Experimental results

Researchers measured Si3N4 (ceramic, hot pressed, about 1% Mg and Fe impurities, stress parallel to pressing direction, 1073 K) and found that its Young's modulus is 275 GPa. When Ti (P63/mmc, polycrystal, alpha (hcp), commercial purity, 473 K) is measured, the Young's modulus is 92 GPa. When SiC (bulk form, not whisker) is measured, the Young's modulus is 450 GPa. When ZnSe (cubic) is measured, the Young's modulus is 69 GPa. Researchers measured Cu (polycrystal, annealed, oxygen-free high-conductivity copper) and found that its Young's modulus is 115 GPa. When Ru (hexagonal, 293 K) is measured, the Young's modulus is 476 GPa. When LaB6 (from measured elastic constants, along [100], 300 K) is measured, the Young's modulus is 451.8 GPa. When TiB2 (ceramic) is measured, the Young's modulus is 565 GPa. When Sc2O3 (473 K) is measured, the Young's modulus is 177 GPa. When Al (Fm-3m, fcc, along [111]) is measured, the Young's modulus is 75.8 GPa. When Zn (polycrystal, sheet) is measured, the Young's modulus is 96.5 GPa. Researchers measured SiC (ceramic, typical structural ceramic, 298 K) and found that its Young's modulus is 480 GPa. Researchers measured Ar (solid, Hill average of single-crystal elastic constants, 76.8 K) and found that its Young's modulus is 2.6 GPa. When Al (film, CMOS metallization) is measured, the Young's modulus is 69 GPa. When Ti3GeC2 (polycrystal, 298 K) is measured, the Young's modulus is 347 GPa. Researchers measured Mg (polycrystal, extruded) and found that its Young's modulus is 43 GPa. When Rh is measured, the Young's modulus is 379 GPa. Researchers measured Si3N4 (ceramic, hot-pressed) and found that its Young's modulus is 310 GPa. When Al2O3 (ceramic, KER 710 technical ceramic, density 3.8 g/cm3) is measured, the Young's modulus is 300 GPa. Researchers measured Cu46.5Zr46.5Al7 (amorphous, as-cast bulk metallic glass) and found that its Young's modulus is 118.9 GPa. When C (Fd-3m, polycrystal, diamond, CVD diamond) is measured, the Young's modulus is 1180 GPa. Researchers measured Bi (298 K) and found that its Young's modulus is 31.6 GPa. When CoSi2 is measured, the Young's modulus is 160 GPa. Researchers measured Al2O3 (ceramic, fired at 2023 K, 293 K) and found that its Young's modulus is 368.74 GPa.